Reported measurements

SnS (298 K) was studied experimentally, and its heat capacity equals 49.25 J/(mol K).
SrO (Fm-3m, rock salt, 298 K) was studied experimentally, and its heat capacity equals 45.14 J/(mol K).
As measured, Cu (298 K) is found to have a heat capacity of 24.05 J/(mol K).
Si (300 K) was studied experimentally, and its heat capacity equals 19.9 J/(mol K).